{"formula": "YbNi4P2 (P42/mnm, ZrFe4Si2 type, along c, 200 to 400 K)", "source": "lab-measured", "Curie-Weiss temperature [K]": -7}
{"formula": "UAl2 (high-temperature Curie-Weiss fit)", "source": "lab-measured", "Curie-Weiss temperature [K]": -245}
{"formula": "CeRhSi3 (I4mm, BaNiSn3 type)", "source": "lab-measured", "Curie-Weiss temperature [K]": -128}
{"formula": "Sm3Ni7B2 (P6/mmm)", "source": "lab-measured", "Curie-Weiss temperature [K]": 29}